Laboratory data

Experiments find that BN (polycrystal, hexagonal, BN ceramic, perpendicular to base plane, at about 900 C, along c) has a linear thermal expansion coefficient of 24 10⁻⁶/K.

Experiment gives TiO2 (in the basal plane, 300 to 673 K) a linear thermal expansion coefficient of 8 10⁻⁶/K.

Experiment gives PbSe (100 K) a linear thermal expansion coefficient of 17.4 10⁻⁶/K.

Experiments find that RbHSO4 (along c, 100 K) has a linear thermal expansion coefficient of 35 10⁻⁶/K.

Experiment gives ZrSiO4 (mean, 293 to 973 K) a linear thermal expansion coefficient of 4.5 10⁻⁶/K.

Experiment gives Rb (298 K) a linear thermal expansion coefficient of 90.4 10⁻⁶/K.

Experiment gives Be2SiO4 (phenakite, along a, 298 to 963 K) a linear thermal expansion coefficient of 5.2 10⁻⁶/K.

Experiment gives NH4Cl (solid, 401.4 K) a linear thermal expansion coefficient of 98.72 10⁻⁶/K.

Experiments find that BeO (ceramic, 99.5% BeO, dense) has a linear thermal expansion coefficient of 6 10⁻⁶/K.

Experiment gives Si3N4 (ceramic, indicative value) a linear thermal expansion coefficient of 3.1 10⁻⁶/K.

Experiments find that Ti4AlN3 (hexagonal, along a) has a linear thermal expansion coefficient of 9.6 10⁻⁶/K.

Experiments find that Be3Al2Si6O18 (beryl) has a linear thermal expansion coefficient of 1 10⁻⁶/K.